Laboratory data

Measurements on FePd (P4/mmm, L1_0, ordered, for Fe, 298 K) yield a hyperfine field of 27 T.
By experiment, one obtains for Co (dilute 57Fe in Co, present as impurity phase, for Fe, 293 K) a hyperfine field of 31 T.
By experiment, one obtains for Fe5Si3 (site d, component in multiphase sample, possibly amorphous, for Fe) a hyperfine field of 13 T.
Measurements on Fe (film, fcc, 5 monolayer thick (001) film on fcc Cu(001), for Fe) yield a hyperfine field of 28 T.
Measurements on BaCrFe11O19 (P63/mmc, magnetoplumbite, 12k site, for Fe, 298 K) yield a hyperfine field of 41 T.
By experiment, one obtains for Fe (Im-3m, film, bcc, bulk-like part of 6 nm layer on FeRh, initial state, for Fe) a hyperfine field of 34 T.
By experiment, one obtains for YCo11.8Fe0.2B6 (18h site, sextet h2, for Fe, 4.2 K) a hyperfine field of 15 T.